Experiment gives SiC (R3m, 15R, n-type, terraced surface, with Ag) a Schottky barrier for electrons of 1.45 eV.
Experiment gives GaAs ((110) face, n-type, cleaved in situ, with Au) a Schottky barrier for electrons of 0.92 eV.
Experiments find that GaAs ((110) face, in situ cleaved, n-type, with In) has a Schottky barrier for electrons of 0.65 eV.
Experiments find that Si (n-type, with VSi2) has a Schottky barrier for electrons of 0.65 eV.
Experiment gives ZnO (organic solvent cleaned, ideality factor 2.0, with Pd) a Schottky barrier for electrons of 0.74 eV.
Experiments find that SiO2 (amorphous, film, with Mg) has a Schottky barrier for electrons of 2.4 eV.
Experiments find that GaAs (n-type, as deposited, Au-capped Ni film, with Ni, 300 K) has a Schottky barrier for electrons of 0.96 eV.
Experiments find that Al0.09Ga0.91N (film, as-deposited contact, in the dark, ideality factor 1.20, with Ni) has a Schottky barrier for electrons of 0.53 eV.
Experiment gives Al0.27Ga0.73N (film, Ni/Mo/Au contact annealed at 500 C, on AlGaN/GaN heterostructure, with Ni, 298 to 398 K) a Schottky barrier for electrons of 0.75 eV.
Experiment gives GaAs ((110) face, n-type, metal deposited as atoms at 60 K, Fermi level below CBM, with Ti, 60 K) a Schottky barrier for electrons of 0.67 eV.
Experiment gives SiC (P63mc, 4H, multilayer graphene contact, exfoliated from HOPG, with C) a Schottky barrier for electrons of 0.8 eV.
Experiments find that GaN (n-type, Ga flux and anneal, with Cs) has a Schottky barrier for electrons of 0.14 eV.